Laboratory data

In the laboratory, Ag (673 K) shows a thermal conductivity of 406.1 W/(m K).